Laboratory data

RhSn2 (orthorhombic (pseudo-tetragonal)) | measured | unit cell a = 6.319 Å, b = 6.319 Å, c = 11.97 Å
WS2 (tungstenite) | measured | unit cell a = 3.18 Å
Cs2CdGe3Se8 (orthorhombic) | measured | unit cell a = 7.705 Å, b = 12.682 Å, c = 17.821 Å
KO2 (cubic, pyrite-like, disordered O2 groups, 423 K) | measured | unit cell a = 6.05 Å